Reported measurements

formula & method & unit cell \\
\hline
Zn2(AsO4)(OH) (adamite, natural, Mapimi) & experiment & a = 8.3 Å, b = 8.51 Å, c = 6.04 Å \\
CaB2Si2O8 (danburite) & experiment & a = 8.75 Å, b = 8.01 Å, c = 7.72 Å \\
Si3N4 (hexagonal) & experiment & a = 7.8 Å, c = 5.6 Å \\
GdSrFeO4 (I4/mmm, K2NiF4 type) & experiment & a = 3.853 Å, c = 12.554 Å \\
Pb3MgNb2O9 (Pm-3m, cubic perovskite, simple perovskite cell with one ABO3 unit) & experiment & a = 4.041 Å \\
YSi & experiment & a = 4.25 Å \\
FeMgTi4O10 (armalcolite) & experiment & a = 9.77 Å, b = 9.983 Å, c = 3.739 Å \\
Ru2Si3 (orthorhombic, Pnca setting) & experiment & a = 5.53 Å, b = 11.06 Å, c = 8.952 Å \\